Measured properties

| formula | saturation magnetostriction [10⁻⁶], experimental |
|---|---|
| Fe81Ga19 (film, on glass, (110) textured) | 43 |
| MnFe2O4 (spinel) | -14 |
| Ni0.802Fe0.198 (film) | -1 |
| Co0.3Zn0.5Fe2.2O4 (along [100], 298 K) | -210 |
| Fe (relative to demagnetized state, along [100]) | 17.1 |
| FeCo (Im-3m, bcc, along [111]) | 25 |
| Fe80P13C7 (amorphous) | 31 |
| Ni95.3Co0.7V3.5 (polycrystal, 90 K) | -23 |